Measured properties

When SiC (cubic) is measured, the formation enthalpy is -65 kJ/mol.

Researchers measured PbS (298 K) and found that its formation enthalpy is -94.28 kJ/mol.

When PdS is measured, the formation enthalpy is -75 kJ/mol.

When HgF2 (298 K) is measured, the formation enthalpy is -422.58 kJ/mol.